Laboratory data

compound	hyperfine field (lab-measured) [kOe]
Fe3O4 (averaged Fe3+/Fe2+ site, for Fe, 302 K)	462
Ca2Fe2O5 (tetrahedral site, for Fe, 298 K)	435
Y2Fe17N2.6 (18f-equivalent site, for Fe, 85 K)	324
Fe1.4Mn1.6Si (B site, for Mn)	203
GdFe2 (Fd-3m, polycrystal, MgCu2 type, Fe site 1, complex easy direction, for Fe, 80 K)	238
Fe3Si (cube-corner (A) site, 4 Fe and 4 Si neighbours, for Fe)	200
NpMn2 (for Np, 4.2 K)	400
LiFeO2 (γ (Q_I), tetragonal, ordered, for Fe, 77 K)	515
EuTe (powder, zero applied field, for Te, 4.2 K)	73
Na2MnFeF7 (Fe site 2, for Fe, 83 K)	297
CuFe2O4 (tetragonal inverse spinel, B site, for Fe)	514
Sr2FeO3.7 (Fe(IV), for Fe, 4 K)	276